Values from experiment

composition	Vickers hardness (experimental) [kgf/mm²]
C	8000
Pt0.883Ga0.091Pd0.026 (polycrystal, solution treated 1000 C 0.5 h, single phase, 298 K)	185
Al2O3 (polycrystal)	2370
Au (natural mineral, mean)	51
Mg2Ca (second-phase crystals in Mg alloy, 293 K)	156
Pt0.798Ir0.202 (polycrystal, annealed)	200
Fe	66
Cd0.75Mn0.25Te (F-43m, zincblende)	60
B4C (approximate value)	4000
PuAu	190
Al2O3 (ceramic, white alumina cutting-tool ceramic)	1900
MgSO4(H2O)7 (load 0.02 N, 10 s)	66.8
KH2PO4 (along a)	122
Ni (film, nanocrystalline, electrodeposited)	572
V (iodide vanadium, 0.012 wt% O, 0.008 wt% N)	84
AlN (amorphous, film, sputtered at room temperature, coating on substrate)	600.1
Al2O3 (ceramic, HV0.1 load, >99% pure)	1900
Ni (fcc, annealed)	70
Mo0.988Pt0.012 (77 K)	475
Ni0.877W0.123 (polycrystal, fcc, nanocrystalline electrodeposit, annealed, grain size about 9 nm, maximum value, 298 K)	850
Mo0.841Hf0.159 (300 K)	576
CrSi2 (hexagonal, microhardness, 50 g load)	1150
C (diamond)	10000
Os (polycrystal, arc-melted button)	400